## Cd (P63/mmc, hcp, along c, 293 K)
Lab-measured results
resistivity: 8.4 μΩ cm

## Cu (conductivity, standard annealed, 293 K)
Lab-measured results
resistivity: 1.7 μΩ cm

## C (graphite, conductivity, highly perfect pyrolytic graphite, in the basal plane, 298 K)
Lab-measured results
resistivity: 60 μΩ cm

## Tb (P63/mmc, α, close-packed hexagonal, along a, 298 K)
Lab-measured results
resistivity: 124 μΩ cm

## NbN0.80 (300 K)
Lab-measured results
resistivity: 92 μΩ cm

## Ag (bulk pure metal, 295 K)
Lab-measured results
resistivity: 1.6 μΩ cm

## VN0.80 (300 K)
Lab-measured results
resistivity: 96 μΩ cm

## Ni (printed as conductivity)
Lab-measured results
resistivity: 7.7 μΩ cm

## Pb (298 K)
Lab-measured results
resistivity: 21 μΩ cm

## Cu0.626Pd0.374 (50 wt% Cu, 350 K)
Lab-measured results
resistivity: 28 μΩ cm

## Hg (solid, ideal, residual resistivity subtracted, 80 K)
Lab-measured results
resistivity: 6.6 μΩ cm

## Cs (Im-3m)
Lab-measured results
resistivity: 19 μΩ cm

## TaSe2 (2H, in the basal plane, 300 K)
Lab-measured results
resistivity: 132 μΩ cm

## Cu0.9Ni0.1 (annealed or cold-worked, 295 K)
Lab-measured results
resistivity: 15 μΩ cm

## Cu (473 K)
Lab-measured results
resistivity: 2.9 μΩ cm

## TiC0.72 (298 K)
Lab-measured results
resistivity: 131 μΩ cm

## Mo (bcc)
Lab-measured results
resistivity: 4.8 μΩ cm

## Sc (printed as conductivity)
Lab-measured results
resistivity: 61 μΩ cm

## Li (conductivity, 273 K)
Lab-measured results
resistivity: 8.6 μΩ cm

## Ni0.76Al0.24 (1000 K)
Lab-measured results
resistivity: 84 μΩ cm

## Ti5S (293 K)
Lab-measured results
resistivity: 130 μΩ cm

## Ni0.39Co0.61 (film, electrodeposited from sulfate solution, 293 K)
Lab-measured results
resistivity: 11 μΩ cm

## Fe72Al10Si18 (film, bcc)
Lab-measured results
resistivity: 130 μΩ cm

## Mg (473 K)
Lab-measured results
resistivity: 7.2 μΩ cm